Reported measurements

HgBa2Ca2Cu3O8 (Hg-1223) | experimental | unit cell c = 15.92 Å